Experimental results

| composition | reflectance [%], experimental |
|---|---|
| Cd (at 400 nm, polished surface, 293 K) | 73 |
| Pt (film, at 400 nm) | 55.5 |
| CoAsS (cobaltite, orthorhombic, visible light) | 51 |
| Ag (at 600 nm, thick layer) | 94 |
| TiN (at 650 nm) | 66 |
| NiSbS (at 589 nm, ullmannite) | 44.5 |
| Eu (at 400 nm, smooth surface, 298 K) | 54 |
| Ag (at 700 nm) | 96.1 |